Reported measurements

compound, source, melting point [°C]
"Fe3O4 (Fd-3m, magnetite, spinel)", experimental, 1590
LaCl3, experimental, 860
LiTbF4 (incongruent), experimental, 790
(BaCl2)3KCl, experimental, 656
Tl6Ge2Te6 (incongruent), experimental, 390
"Fe2SiO4 (Pnma, fayalite)", experimental, 1200
Mg5Ga2, experimental, 470
NaBr, experimental, 750
VO (nonstoichiometric), experimental, 1790
CeBr3 (hexagonal), experimental, 732
CrNH4(SO4)2(H2O)12, experimental, 94
MgAl2O4 (approximate), experimental, 2130
AlCl3 (at 2160 hPa), experimental, 192
Lu, experimental, 1680
Ta2Be17, experimental, 1980
RbCdF3, experimental, 1020
"GaSb (F-43m, zincblende)", experimental, 728
NH4N3 (orthorhombic), experimental, 160
Sn (99.8% min purity), experimental, 232
"TbB6 (cubic, CsCl type)", experimental, 2340
"LiNbO3 (R3c, stoichiometric)", experimental, 1250
Pu, experimental, 640
Ni3Al (face-centred cubic), experimental, 1390
Si4Br10, experimental, 84
"HBO2 (α, orthorhombic)", experimental, 176
Mo3B2 (tetragonal), experimental, 2240
GaAs, experimental, 1250
"KAlSiO4 (congruent, approximate value)", experimental, 1800
Cd (thermodynamic scale), experimental, 321
"Al2O3 (sapphire, listed as softening or melting point)", experimental, 2040
InAs (zincblende), experimental, 943
In2Te3 (sphalerite), experimental, 667